Laboratory data

Ti3Al (P63/mmc, α2, DO19, for Ga) | lab-measured | activation energy of diffusion 315 kJ/mol
Ni (Fm-3m, fcc, for Ni) | lab-measured | activation energy of diffusion 289 kJ/mol
Al (Fm-3m, fcc, bulk self-diffusion, for Al) | lab-measured | activation energy of diffusion 142 kJ/mol
Fe (Fm-3m, fcc, for C) | lab-measured | activation energy of diffusion 157 kJ/mol
Zn (for In, in the basal plane, 444 to 689 K) | lab-measured | activation energy of diffusion 82 kJ/mol
Cu0.69Zn0.31 (α, for Zn, 850 to 1178 K) | lab-measured | activation energy of diffusion 170 kJ/mol
TiO2 (for O, 1073 to 1373 K) | lab-measured | activation energy of diffusion 234 kJ/mol
V (bcc, for V, 1323 to 1823 K) | lab-measured | activation energy of diffusion 332 kJ/mol
Fe (α, for Cr) | lab-measured | activation energy of diffusion 240 kJ/mol
Zr (β, for H, 1143 to 1373 K) | lab-measured | activation energy of diffusion 36 kJ/mol
Fe0.9127Cr0.0873 (polycrystal, α, paramagnetic, for Fe) | lab-measured | activation energy of diffusion 248 kJ/mol
Fe (interdiffusion, 0 at.% Zn, for Zn, 1068 to 1169 K) | lab-measured | activation energy of diffusion 263 kJ/mol
KCl (for Kr, 520 to 770 K) | lab-measured | activation energy of diffusion 203 kJ/mol
Mo0.39Pd0.61 (chemical interdiffusion, for Mo, 1273 to 1873 K) | lab-measured | activation energy of diffusion 188 kJ/mol
Nb (Im-3m, bcc, for O) | lab-measured | activation energy of diffusion 113 kJ/mol
Al0.514Ni0.486 (polycrystal, for In, 1273 to 1623 K) | lab-measured | activation energy of diffusion 237 kJ/mol
Ni (chemical diffusion, 0-9 at% Mo, for Mo, 1273 to 1573 K) | lab-measured | activation energy of diffusion 270 kJ/mol
Hf (α, for Al, 1023 to 1173 K) | lab-measured | activation energy of diffusion 357 kJ/mol
SiO2 (amorphous, vitreous, molecular diffusion, for D = D0 T exp(-Q/RT), for H2) | lab-measured | activation energy of diffusion 36 kJ/mol
Co0.49Ni0.51 (polycrystal, paramagnetic region, for Co) | lab-measured | activation energy of diffusion 252 kJ/mol
Ti0.832Cr0.168 (for Cr, 1173 to 1473 K) | lab-measured | activation energy of diffusion 186 kJ/mol
Zr (α, for H) | lab-measured | activation energy of diffusion 45 kJ/mol
AlLi (polycrystal, for Li, 300 to 473 K) | lab-measured | activation energy of diffusion 11 kJ/mol
Ag (for Hg, 926 to 1122 K) | lab-measured | activation energy of diffusion 160 kJ/mol
CsCl (for Xe, 740 to 920 K) | lab-measured | activation energy of diffusion 84 kJ/mol
Ti (beta, for N, 1603 to 1853 K) | lab-measured | activation energy of diffusion 101 kJ/mol
UO2 (4He, infused, for He) | lab-measured | activation energy of diffusion 192 kJ/mol
SiO2 (quartz, 18O tracer, for O, 1143 to 1453 K) | lab-measured | activation energy of diffusion 195 kJ/mol
Pb (for Pb, 473 to 596 K) | lab-measured | activation energy of diffusion 107 kJ/mol
Ni (Fm-3m, fcc, for Ni) | lab-measured | activation energy of diffusion 280 kJ/mol
Nb0.10U0.90 (polycrystal, for U, 1223 to 1323 K) | lab-measured | activation energy of diffusion 147 kJ/mol
V (for C) | lab-measured | activation energy of diffusion 116 kJ/mol